Measured properties

Re (at 729 nm, in the basal plane) by measurement -> refractive index 3.38
Ca4B6O8Cl(OH)9 (at 589 nm, solongoite, extraordinary index; monoclinic, treated as uniaxial, along c) by measurement -> refractive index 1.545
CaSiO3 (P-1, at 589 nm, wollastonite, greatest principal value) by measurement -> refractive index 1.632
Fe2(SO4)3 (at 589 nm, uniaxial form, in the basal plane) by measurement -> refractive index 1.77
CsCe(SO4)2(H2O)4 (P21/c, at 435 nm, middle principal value) by measurement -> refractive index 1.548
YVO4 (along c) by measurement -> refractive index 2.1486
Ca3(PO4)2 (at 589 nm, greatest principal value) by measurement -> refractive index 1.591
FePO4(H2O)2 (at 589 nm, metastrengite (phosphosiderite), greatest principal value) by measurement -> refractive index 1.738
NaCl (at 333.3 nm) by measurement -> refractive index 1.589
MgO (Fm-3m, at 589 nm, periclase, synthetic) by measurement -> refractive index 1.737
Li2SO4(H2O) (at 1709 nm, least principal value, 298 K) by measurement -> refractive index 1.4466
PbCO3 (at 589 nm, cerussite) by measurement -> refractive index 2.08
MgSO4(H2O)7 (at 656 nm, greatest principal value, 293 K) by measurement -> refractive index 1.4584
LiNbO3 (at 1064 nm, doped with 5 mol% MgO, Li/Nb = 0.946 (congruent melt), in the basal plane) by measurement -> refractive index 2.2237
BaF2 (at 1000 nm) by measurement -> refractive index 1.4686
Bi4Ge3O12 (scintillator) by measurement -> refractive index 2.15
LiNbO3 (film, at 1550 nm, in the basal plane) by measurement -> refractive index 2.21
Tl2Co(SO4)2(H2O)6 (at 589 nm, Tutton's salt, least principal value) by measurement -> refractive index 1.6009
CaMgSi2O6 (at 589 nm, diopside, average for natural mineral, middle principal value) by measurement -> refractive index 1.672
SiO2 (at 589 nm, coesite-like, middle principal value) by measurement -> refractive index 1.595
(NH4)2Mg(CrO4)2(H2O)6 (at 589 nm, monoclinic, middle principal value) by measurement -> refractive index 1.6371
ZnTe (at THz frequencies) by measurement -> refractive index 3.17
SiO2 (amorphous, at 656.27 nm, vitreous silica, 298 K) by measurement -> refractive index 1.4564
GaAs0.375P0.625 (polycrystal, at 620 nm, Se- or Te-doped, n~1e18 cm-3, 300 K) by measurement -> refractive index 3.52
Na16(Si4O6(OH)5)2(Si8O15(OH)6)(OH)10(H2O)28 (C2, at 589 nm, revdite, natural, Lovozero, least principal value) by measurement -> refractive index 1.469
FeAl2 (at 505 nm) by measurement -> refractive index 1.8
CoCO3 (at 589 nm, spherocobaltite, in the basal plane) by measurement -> refractive index 1.855
CaMoO4 (at 587.56 nm, along c, 292.65 K) by measurement -> refractive index 1.989
CaB2O4(H2O)6 (at 589 nm, least principal value) by measurement -> refractive index 1.505
MgCO3 (at 589 nm, magnesite, mean of the principal indices) by measurement -> refractive index 1.65
CuSO4(H2O)5 (at 589 nm, least principal value) by measurement -> refractive index 1.5161
AgGaS2 (I-42d, at 675 nm, along c) by measurement -> refractive index 2.4824